formula, source, unit cell
"ThCu3Mn4O12 (Im-3, CaCu3Mn4O12 type)", measured, a = 7.361 Å
"CdIn2Se4 (tetragonal, chalcopyrite type, first of two modifications)", measured, "a = 5.817 Å, c = 23.233 Å"
"GeSe0.95Te0.05 (orthorhombic, 472 K)", measured, "a = 4.399 Å, b = 3.873 Å, c = 10.91 Å"
"CeRu2Si2 (I4/mmm, ThCr2Si2 type)", measured, "a = 4.192 Å, c = 9.78 Å"
NbN (fcc), measured, a = 4.392 Å
"NaI (Fm-3m, rock-salt (B1), 298 K)", measured, a = 6.46 Å
"GdRh2 (Fd-3m, MgCu2 type, Rh-rich sample)", measured, a = 7.47 Å
"NaNdS2 (Fm-3m, NaCl type, cations statistically distributed)", measured, a = 5.803 Å